| composition | unit cell, experimental |
|---|---|
| Cu5Si6O17(H2O)7 (gilalite) | a = 13.38 Å, b = 19.16 Å, c = 9.026 Å |
| SiO2 (tridymite, hexagonal high-temperature form) | a = 5.03 Å, c = 8.22 Å |
| CdI2 (CdI2 type) | c = 6.84 Å |
| CaV2O4 (CaFe2O4 type, Pbnm setting) | a = 10.66 Å, b = 9.2 Å, c = 3.01 Å |
| CaAl(PO4)(OH)2(H2O) (foggite, orthorhombic) | b = 21.324 Å |
| Ni2P (P-62m, Fe2P type, annealed at 850 C, multiphase sample) | c = 3.391 Å |
| Cd4SiS6 (monoclinic) | a = 12.31 Å |
| Na0.58WO3 (powder, x inferred from lattice constant) | a = 3.832 Å |
| CsGaSnS4 (β, cubic) | a = 13.373 Å |
| Li1.5Fe0.5Ti1.5(PO4)3 (R-3c, powder, Nasicon type, 673 K) | a = 8.546 Å, c = 21.126 Å |
| NaCa2Mg5Si7AlO22(OH)2 (edenite) | a = 9.853 Å, b = 18.005 Å, c = 5.296 Å |
| Co (alpha, face-centered cubic) | a = 3.537 Å |